Reported measurements

Experiment gives NaNO2 (d333, polar 3 axis along b) a second-harmonic coefficient of 0.12 pm/V. Experiment gives KNbO3 (at 1064 nm, d311 (d31)) a second-harmonic coefficient of 9.4 pm/V. Experiments find that BaTiO3 (tetragonal, d33, bulk) has a second-harmonic coefficient of 6.8 pm/V. Experiment gives KNbO3 (d33, twofold axis along x3) a second-harmonic coefficient of -20.6 pm/V. Experiment gives Gd0.275Y0.725Ca4O(BO3)3 (at 1064.2 nm, d31, effective coefficient for type II SHG along Y axis) a second-harmonic coefficient of 0.35 pm/V. Experiments find that KH2PO4 (I-42d, d36) has a second-harmonic coefficient of 0.37 pm/V. Experiment gives LiNbO3 (d31) a second-harmonic coefficient of 5.07 pm/V. Experiment gives BaMgF4 (d33) a second-harmonic coefficient of 0.009 pm/V. Experiments find that CdSe (at 10600 nm, hexagonal, 6mm, d31) has a second-harmonic coefficient of -18 pm/V. Experiments find that SiO2 (at 1064 nm, α-quartz, d14 (123)) has a second-harmonic coefficient of -0.005 pm/V. Experiment gives HgS (at 10600 nm, α, cinnabar, d11) a second-harmonic coefficient of 50 pm/V. Experiment gives RbH2PO4 (at 694.3 nm, d36) a second-harmonic coefficient of 0.414 pm/V.